Reported measurements

Q: What melting point has been measured for NaBO2 (trigonal)?
A: 1240 K.

Q: What melting point has been measured for Ar (Fm-3m, fcc)?
A: 84 K.

Task: give the experimental result for WC.
Answer: melting point 3000 K

Task: give the experimental result for LiClO4(H2O)3.
Answer: melting point 368 K

Task: give the experimental result for SnSe.
Answer: melting point 1130 K

Task: give the experimental result for Na2SO4(H2O)10.
Answer: melting point 306 K

Task: give the experimental result for SbCl3 (orthorhombic).
Answer: melting point 347 K

Task: give the experimental result for As (at 28 atm).
Answer: melting point 1090 K

Q: What melting point has been measured for Sr(NO2)2 (α)?
A: 676 K.

Q: What melting point has been measured for WCl6?
A: 548 K.

Task: give the experimental result for Mo.
Answer: melting point 2880 K

Q: What melting point has been measured for CoSi?
A: 1690 K.